As measured, GaAs (donor, for Sn) is found to have a defect level below the conduction band of 5.8 meV.
Si (donor, substitutional, ground state 1s(A1), for As) was studied experimentally, and its defect level below the conduction band equals 54 meV.
Al0.95Ga0.05As (shallow donor, indirect-gap alloy, for Te) was studied experimentally, and its defect level below the conduction band equals 62 meV.
As measured, SiC (P63mc, 6H, donor, N concentration 6e16 cm-3, for N, 298 K) is found to have a defect level below the conduction band of 95 meV.
As measured, Si (donor, bulk, at about 1e17 cm-3 doping, for Sb) is found to have a defect level below the conduction band of 26 meV.
ZnO (donor, bond-centered hydrogen, for H) was studied experimentally, and its defect level below the conduction band equals 53 meV.
Si (donor, second Se-related level (Se'), thermal ionisation energy, for Se) was studied experimentally, and its defect level below the conduction band equals 200 meV.
Al0.3Ga0.7As (film, deeper oxygen-related electron trap, acceptor-like, apparent emission activation energy, for O) was studied experimentally, and its defect level below the conduction band equals 450 meV.
As measured, Ga2O3 (C2/m, β, donor, Si concentration 1.43e17 cm-3, for Si) is found to have a defect level below the conduction band of 28 meV.
As measured, CdTe (zincblende, donor, Cd site, 1s ground state, for Al) is found to have a defect level below the conduction band of 14 meV.
As measured, Si (donor, 1s(A1) ground state, for P) is found to have a defect level below the conduction band of 45 meV.
GaP (donor, donor concentration 3.5e18 cm-3, for S) was studied experimentally, and its defect level below the conduction band equals 73 meV.
As measured, AlN (donor, activation energy, approximate, for Si) is found to have a defect level below the conduction band of 200 meV.
GaAs (shallow donor, for Si) was studied experimentally, and its defect level below the conduction band equals 5.8 meV.
As measured, GaN (donor on Ga site, at donor concentration 3e17 cm-3, for Si) is found to have a defect level below the conduction band of 17 meV.
Si (donor, one of three S-H shallow donors, for sulfur-hydrogen complex) was studied experimentally, and its defect level below the conduction band equals 135 meV.
As measured, SiC (6H, donor, cubic site, for N) is found to have a defect level below the conduction band of 140 meV.
As measured, In0.53Ga0.47As (shallow donor on group III site, approximate value, for Si) is found to have a defect level below the conduction band of 5 meV.